| compound | shear modulus [GPa], measured |
|---|---|
| Al (298 K) | 25.6 |
| Pu (α-Pu) | 45 |
| Fe (α, bcc) | 84.8 |
| BaSnO3 (ceramic, cubic) | 99.9 |
| Zr2.86(N0.88O0.12)4 (I-43d, cubic Th3P4 type, isotropic) | 96 |
| U (polycrystal, alpha, as cast, 298 K) | 83.4 |
| Pt (1073 K) | 56.3 |
| Dy | 25.9 |
| UN (Fm-3m, NaCl type) | 101 |
| Ce (polycrystal, 298 K) | 11.7 |
| Zn (minimum over crystal directions, 298 K) | 27.3 |
| Ni (Fm-3m, fcc) | 78.7 |